Measured properties

By experiment, one obtains for MgO (O 1s, fitted peak assigned to MgO in mixed combustion residue, for O) a core-level binding energy of 531.75 eV.

Measurements on CoSb3 (3d5/2, for Sb) yield a core-level binding energy of 528.1 eV.

Measurements on NaCl (2p, C 1s = 285.0 eV reference, for Cl) yield a core-level binding energy of 198.4 eV.

By experiment, one obtains for Cu2O (2p3/2, C1s at 285.0 eV, for Cu) a core-level binding energy of 932.6 eV.